Values from experiment

| compound | Curie temperature [K], experimental |
|---|---|
| NpAl2 | 55.8 |
| Sm(Fe0.8Co0.2)12 (I4/mmm, film, ThMn12 type, epitaxial film) | 859 |
| UPTe (I4/mmm, UGeTe type) | 85 |
| PrPt2 | 7.9 |
| Tm3Fe5O12 (garnet) | 549 |
| Pr2Fe14B | 567 |
| PtMnSb (Heusler) | 572 |
| Sr2FeMoO6 (I4/mmm) | 425 |
| Nd2Fe12Si2B | 633 |
| Ni2MnSb | 334 |
| Rb(Zn0.83Li0.10Mn0.07)4As3 | 20 |
| La0.67Ba0.33Mn0.9Cr0.1O3 | 324 |
| TbB2 (P6/mmm, polycrystal, AlB2 type) | 151 |
| TbMn2Si2 (low-temperature ferromagnetic phase; antiferromagnetic above this) | 65 |
| MnSi (P213, helimagnetic ordering, long-period spiral below Tc) | 29 |
| La0.67Ca0.33MnO3 (perovskite) | 275 |